Experimental results

Na0.99Ca0.01Al1.01Si2.99O8 (plagioclase (albite), radio frequency) by measurement -> static permittivity 5.45